| Material | Bandgap (eV) |
|---|---|
| Nd4(GeS4)3 | 2.62 |
| uranium rhodium germanide | 0 |
| GeBi4Te7 | 0.21 |
| barium digermanide (BaGe2) | 1.0 |
| iron germanium sulfide (Fe2GeS4) | 1.36 |
| Ta2Ge | 0 |